- ZnO (P63mc, wurtzite, 300 K): shear modulus (lab-measured) 50 GPa
- W: shear modulus (lab-measured) 175 GPa
- BeO: shear modulus (lab-measured) 159.2 GPa
- Pd (polycrystal, conventional coarse-grained, 298 K): shear modulus (lab-measured) 43 GPa
- Tm (hexagonal): shear modulus (lab-measured) 30.5 GPa
- CaFeSi2O6 (hedenbergite, isotropic average, 298 K): shear modulus (lab-measured) 61 GPa
- Ti (300 K): shear modulus (lab-measured) 43.4 GPa
- Ag (average value, isotropic, 298 K): shear modulus (lab-measured) 27 GPa
- U (298 K): shear modulus (lab-measured) 83 GPa
- Al2O3 (ceramic, typical value, density 3.75 g/cm3, not fully dense): shear modulus (lab-measured) 125 GPa
- CaCO3 (Pnma, aragonite): shear modulus (lab-measured) 38.8 GPa
- SiO2 (amorphous, fused silica, Corning 7957): shear modulus (lab-measured) 31 GPa
- Fe: shear modulus (lab-measured) 82.7 GPa
- Si (G12, shear between [100] and [010], along [100]): shear modulus (lab-measured) 79.6 GPa
- Be: shear modulus (lab-measured) 141 GPa
- Mg2Pb (Fm-3m, Voigt average from measured stiffnesses): shear modulus (lab-measured) 28.4 GPa